Experiments find that ZnO has a piezoelectric coefficient d31 of -5.413 pC/N. Experiments find that Ba0.92Ca0.08TiO3 (ceramic, poled, low signal; 95 wt% BaTiO3, 5 wt% CaTiO3) has a piezoelectric coefficient d31 of -58 pC/N. Experiment gives (Na0.8Cd0.2)NbO3 (ceramic) a piezoelectric coefficient d31 of -80 pC/N. Experiment gives ZnO (303 K) a piezoelectric coefficient d31 of -5 pC/N. Experiments find that BaTiO3 (ceramic, 293 K) has a piezoelectric coefficient d31 of -85 pC/N. Experiments find that CdSe (P63mc, wurtzite) has a piezoelectric coefficient d31 of -3.9 pC/N. Experiments find that BaTiO3 (ceramic, poled ceramic) has a piezoelectric coefficient d31 of -76.7 pC/N. Experiments find that BaTiO3 (perpendicular to polarisation, typical value) has a piezoelectric coefficient d31 of -56 pC/N. Experiments find that PbTi0.4606Zr0.5194Cd0.01W0.01O3 (ceramic, poled) has a piezoelectric coefficient d31 of -74 pC/N. Experiments find that Ba(NO2)2(H2O) (hexagonal) has a piezoelectric coefficient d31 of -1.73 pC/N. Experiment gives BaTiO3 (tetragonal, [111]-poled multidomain, 12 um domains, along [111], 298 K) a piezoelectric coefficient d31 of -137.6 pC/N. Experiments find that PbMg0.2167Nb0.4333Ti0.35O3 (ceramic) has a piezoelectric coefficient d31 of -241 pC/N. Experiments find that BaTiO3 (ceramic, poled, 298 K) has a piezoelectric coefficient d31 of -78.5 pC/N. Experiment gives BaTiO3 (ceramic, 298 K) a piezoelectric coefficient d31 of -60 pC/N. Experiment gives Ba2TiSi2O8 (fresnoite, tetragonal) a piezoelectric coefficient d31 of 5.1 pC/N. Experiments find that BaTiO3 (tetragonal, effective, [111]-poled multidomain, 20 um domains, along [111], 298 K) has a piezoelectric coefficient d31 of -102.7 pC/N. Experiment gives Pb0.6Ba0.4Nb2O6 (ceramic, tungsten bronze, poled ceramic) a piezoelectric coefficient d31 of -90 pC/N. Experiment gives Pb(Zr0.52Ti0.48)O3 (ceramic, morphotropic phase boundary composition) a piezoelectric coefficient d31 of -93.5 pC/N. Experiment gives BaTiO3 (tetragonal, [111]-poled multidomain, 13.3 um domains, along [111], 298 K) a piezoelectric coefficient d31 of -134.7 pC/N. Experiment gives Pb(Zr0.52Ti0.48)O3 (film, effective thin-film coefficient d31,f, polycrystalline 1 um sol-gel film clamped on substrate) a piezoelectric coefficient d31 of -104.3 pC/N. Experiments find that CdS (hexagonal) has a piezoelectric coefficient d31 of -5.2 pC/N. Experiment gives BaTiO3 (tetragonal, [111]-poled multidomain, 10 um domains, along [111], 298 K) a piezoelectric coefficient d31 of -140.5 pC/N. Experiment gives BaTiO3 (ceramic, poled, magnitude printed without sign, 298 K) a piezoelectric coefficient d31 of -78 pC/N. Experiments find that PbLi0.015Mg0.0198Nb0.0852Zr0.44Ti0.44O3 (ceramic, 0.7 wt% MnO2 added, poled, density 7.90 g/cm3, wet milled after calcination) has a piezoelectric coefficient d31 of -64.7 pC/N. Experiment gives Na0.82Cd0.18NbO3.09 (ceramic, poled, magnitude printed without sign, 298 K) a piezoelectric coefficient d31 of -97 pC/N. Experiments find that PbZn0.3067Nb0.6133Ti0.08O3 ([111] oriented) has a piezoelectric coefficient d31 of -20 pC/N. Experiments find that Ba0.92Ca0.08TiO3 (ceramic, poled ceramic, 298 K) has a piezoelectric coefficient d31 of -52.4 pC/N. Experiment gives KLiSO4 a piezoelectric coefficient d31 of -2.35 pC/N. Experiments find that ZnS (α (6mm), 298 K) has a piezoelectric coefficient d31 of -1.1 pC/N. Experiment gives PbZr0.55Ti0.45O3 (ceramic, poled, magnitude printed without sign, 298 K) a piezoelectric coefficient d31 of -50 pC/N. Experiments find that BaTiO3 (ceramic, poled, magnitude only, 300 K) has a piezoelectric coefficient d31 of 78 pC/N. Experiments find that BaTiO3 has a piezoelectric coefficient d31 of -58 pC/N.